Laboratory data

By experiment, one obtains for Fe2B (film, diffusion boride layer on ARMCO iron, microhardness) a Vickers hardness of 1620 kgf/mm². By experiment, one obtains for Ag (polycrystal, annealed bulk) a Vickers hardness of 25 kgf/mm². Measurements on Al2O3 (film, hard coating, load 0.1 kgf, mean of reported values) yield a Vickers hardness of 2100 kgf/mm². By experiment, one obtains for Hf (30 kg load) a Vickers hardness of 260 kgf/mm². By experiment, one obtains for NbSi2 a Vickers hardness of 1050 kgf/mm². By experiment, one obtains for TiN0.70 (film, reactively sputtered, 50 gf load, 298 K) a Vickers hardness of 3240 kgf/mm². By experiment, one obtains for Pu3Al (P4/mmm, partially ordered SrPb3 type) a Vickers hardness of 125 kgf/mm². By experiment, one obtains for SiO2 (amorphous, fused silica) a Vickers hardness of 650 kgf/mm².